Experimental results

PbS (Fm-3m, at 589 nm, galena, natural mineral, polished section) | experimental | reflectance 43.1 %
SnO2 (P42/mnm, at 546 nm, cassiterite, ordinary ray, in air, in the basal plane) | experimental | reflectance 10.7 %